Values from experiment

Q: What bulk modulus has been measured for K (from cubic single-crystal elastic constants, 298 K)?
A: 3.6 GPa.

Q: What bulk modulus has been measured for CdS (P63mc, wurtzite, 298 K)?
A: 62 GPa.

Task: give the experimental result for B (Pnnm, γ (orthorhombic)).
Answer: bulk modulus 227 GPa

Q: What bulk modulus has been measured for Si (measurement temperature between 1 and 300 K)?
A: 99 GPa.

Q: What bulk modulus has been measured for RbCl (259 K)?
A: 17 GPa.

Q: What bulk modulus has been measured for AlMgB14?
A: 190 GPa.

Q: What bulk modulus has been measured for InSe (R3m, γ)?
A: 35 GPa.

Task: give the experimental result for LiI (Fm-3m, NaCl structure, 298 K).
Answer: bulk modulus 19 GPa

Task: give the experimental result for Ba2Si2TiO8 (fresnoite, adiabatic, 298 K).
Answer: bulk modulus 57 GPa

Q: What bulk modulus has been measured for GeO2 (P42/mnm, argutite (rutile structure), isothermal, pressure derivative assumed 7)?
A: 258 GPa.

Task: give the experimental result for LiScSi2O6 (P21/c, clinopyroxene P21/c, high-pressure phase).
Answer: bulk modulus 85 GPa

Q: What bulk modulus has been measured for KCl (isothermal, 100 K)?
A: 19 GPa.

Q: What bulk modulus has been measured for ThSb?
A: 84 GPa.

Q: What bulk modulus has been measured for SrCl2 (Fm-3m, fluorite, isothermal, from single-crystal constants, 298 K)?
A: 36 GPa.

Q: What bulk modulus has been measured for Mn3Al2Si3O12 (Ia-3d, powder, spessartine)?
A: 172 GPa.

Q: What bulk modulus has been measured for CsCl (Pm-3m, CsCl structure, from equation-of-state fit)?
A: 17 GPa.